Reported measurements

When Ge (quasi-isotropic, 298 K) is measured, the shear modulus is 53.82 GPa. When Mg2SiO4 (wadsleyite (β), anhydrous) is measured, the shear modulus is 111.6 GPa. Researchers measured ZnSe (polycrystal, 298 K) and found that its shear modulus is 29 GPa. Researchers measured Be (P63/mmc, hcp, annealed, 298 K) and found that its shear modulus is 156 GPa. Researchers measured TiB2 (ceramic, average over several tests) and found that its shear modulus is 259 GPa. Researchers measured Mn (α, complex cubic) and found that its shear modulus is 77.6 GPa. Researchers measured Pt0.552Rh0.448 (30 wt% Rh, 673 K) and found that its shear modulus is 94 GPa. When Lu is measured, the shear modulus is 27.2 GPa.